composition	longitudinal speed of sound (lab-measured) [km/s]
NH4H2PO4 (45° Z-cut, along [110])	4.92
NH4H2PO4 (along c)	4.35
MnF2 (along [001], 4.2 K)	6.6
MnTe (hexagonal, in 40 kOe magnetic field, 306 K)	3.32
SrTiO3 (along [111], 293 K)	8.141
ZnS (along [100], 300 K)	4.9
Mg2SiO4 (Pnma, forsterite, Voigt-Reuss-Hill average, 298 K)	8.57
Nb (cryogenic temperature, along [110])	5